Reported measurements

[lab-measured] KAlSi3O8 (at 589 nm, microcline (amazonite)): birefringence = 0.008
[lab-measured] Be3Al2Si6O18 (beryl, hydrothermal synthetic emerald, Cr-doped, contains water): birefringence = 0.006
[lab-measured] Zn3(PO4)2(H2O)4 (at 589 nm, hopeite): birefringence = 0.008
[lab-measured] KAlSi3O8 (C2/m, at 589 nm, orthoclase): birefringence = 0.006
[lab-measured] FeAl2(SO4)4(H2O)22 (at 589 nm, halotrichite): birefringence = 0.01
[lab-measured] FeO(OH) (at 589 nm, goethite): birefringence = 0.14
[lab-measured] TiO2 (P42/mnm, at 589 nm, rutile, synthetic): birefringence = 0.29
[lab-measured] BaTiO3 (tetragonal, average of four crystals, optically negative, 293 K): birefringence = 0.073
[lab-measured] Pb5(VO4)3Cl (at 589 nm, vanadinite): birefringence = 0.066
[lab-measured] CaAl2Si3O10(H2O)3 (scolecite, approximate): birefringence = 0.007
[lab-measured] SiO2 (quartz, natural milky quartz): birefringence = 0.009
[lab-measured] SrTiO3 (99% 18O-substituted, ferroelectric, approximate low-temperature maximum, zero field): birefringence = 0.001